Experimental results

## Bi (tabulated as atomization energy of the element)
Experimental results
cohesive energy: 50.1 kcal/mol

## W (enthalpy of atomization at 300 K, 300 K)
Experimental results
cohesive energy: 200 kcal/mol

## Ta (Im-3m, bcc, latent heat of sublimation)
Experimental results
cohesive energy: 185 kcal/mol

## B (amorphous, 0 K)
Experimental results
cohesive energy: 133.62 kcal/mol

## Rh (298 K)
Experimental results
cohesive energy: 133 kcal/mol

## Al (sublimation enthalpy at 298 K, 298 K)
Experimental results
cohesive energy: 77 kcal/mol

## Pb (heat of sublimation at 25 C, 298 K)
Experimental results
cohesive energy: 47 kcal/mol

## S (heat of atomization at 300 K, 300 K)
Experimental results
cohesive energy: 66 kcal/mol

## Co
Experimental results
cohesive energy: 101.6 kcal/mol

## Ag (heat of sublimation to free atoms, 298 K)
Experimental results
cohesive energy: 69 kcal/mol

## Mo (heat of atomization, 300 K)
Experimental results
cohesive energy: 157.5 kcal/mol

## Li (heat of atomization at 300 K, 300 K)
Experimental results
cohesive energy: 38 kcal/mol

## Be (heat of atomization, 300 K)
Experimental results
cohesive energy: 77.9 kcal/mol

## Rb (heat of evaporation of the metal to atoms, as used in Born-Haber cycle)
Experimental results
cohesive energy: 20.51 kcal/mol

## Tl (enthalpy of atomization at 298.15 K, 298 K)
Experimental results
cohesive energy: 43 kcal/mol

## Zr (enthalpy of sublimation)
Experimental results
cohesive energy: 143.1 kcal/mol